Al2O3 (ceramic, dense, grain size 1-2 um, 298 K) by measurement -> Poisson's ratio 0.27
Sr(NO3)2 (Hill average of single-crystal elastic constants, 298 K) by measurement -> Poisson's ratio 0.3